Task: give the experimental result for TaB2 (P6/mmm, C32).
Answer: unit cell a = 3.09 Å, c = 3.24 Å

Task: give the experimental result for UPd2Si2 (I4/mmm, ThCr2Si2 type).
Answer: unit cell a = 4.121 Å

Task: give the experimental result for Li0.5Al2.5S4 (Fd-3m, spinel, low-temperature form).
Answer: unit cell a = 9.996 Å

Task: give the experimental result for Ti4Sb (P63/mmc, Ni3Sn type).
Answer: unit cell a = 5.96 Å

Task: give the experimental result for GaNi (Pm-3m).
Answer: unit cell a = 2.887 Å

Task: give the experimental result for MoSi2 (tetragonal).
Answer: unit cell c = 7.886 Å

Q: What unit cell has been measured for B14.7P0.3 (rhombohedral, boron carbide type)?
A: a = 5.83 Å, c = 11.71 Å.

Task: give the experimental result for SmCrO3 (perovskite, cubic or pseudocubic perovskite cell).
Answer: unit cell a = 3.812 Å

Q: What unit cell has been measured for TiPd2 (I4/mmm, MoSi2 type)?
A: a = 3.24 Å, c = 8.48 Å.

Q: What unit cell has been measured for LiBaFeF6 (LiBaCrF6 type)?
A: a = 5.453 Å, b = 10.38 Å, c = 8.588 Å.

Q: What unit cell has been measured for SmAuPb (P63/mmc, powder, CaIn2 type)?
A: a = 4.742 Å, c = 7.575 Å.

Task: give the experimental result for PrTl (Pm-3m, CsCl type, 298 K).
Answer: unit cell a = 3.869 Å